[experimental] Nb: microindentation hardness = 88 kgf/mm²
[experimental] Ga2Te3 (F-43m, sphalerite, 20 g load): microindentation hardness = 237 kgf/mm²
[experimental] Y2O3 (film, evaporated deposit, deposited at 304 C, grain size 8 um, 298 K): microindentation hardness = 331 kgf/mm²
[experimental] WSi2: microindentation hardness = 1070 kgf/mm²
[experimental] Cu2Al2.7B104 (R-3m, 50 g load): microindentation hardness = 2500 kgf/mm²
[experimental] CrSi2 (C40, 50 g load): microindentation hardness = 1100 kgf/mm²
[experimental] Fe (film, vapour-deposited, 20 um thick, 298 K): microindentation hardness = 250 kgf/mm²
[experimental] V3B2 (tetragonal): microindentation hardness = 2280 kgf/mm²
[experimental] MoC (hexagonal): microindentation hardness = 1500 kgf/mm²
[experimental] NbN0.75 (load 50 g): microindentation hardness = 1780 kgf/mm²
[experimental] Sc2O3: microindentation hardness = 815 kgf/mm²
[experimental] Nb5Ge3 (α): microindentation hardness = 1590 kgf/mm²
[experimental] B4C: microindentation hardness = 4200 kgf/mm²
[experimental] FeB: microindentation hardness = 1650 kgf/mm²
[experimental] TiGe2: microindentation hardness = 435 kgf/mm²
[experimental] TiN (fcc): microindentation hardness = 2450 kgf/mm²
[experimental] ZnTe (zinc blende, 20 g load): microindentation hardness = 82 kgf/mm²
[experimental] FeAl3: microindentation hardness = 990 kgf/mm²
[experimental] Mo2B (I4/mcm, C16, tetragonal, 50 g load): microindentation hardness = 2500 kgf/mm²
[experimental] Al2O3 (R-3c, corundum): microindentation hardness = 2100 kgf/mm²
[experimental] Al2O3 (298 K): microindentation hardness = 3000 kgf/mm²
[experimental] Be2C (cubic): microindentation hardness = 2700 kgf/mm²
[experimental] Cu0.960Sn0.040 (film, electrodeposited, 7.3 wt% Sn): microindentation hardness = 195 kgf/mm²
[experimental] Si3N4 (ceramic): microindentation hardness = 3300 kgf/mm²
[experimental] SrB6 (cubic): microindentation hardness = 2900 kgf/mm²
[experimental] SrB6 (load 30 g): microindentation hardness = 2920 kgf/mm²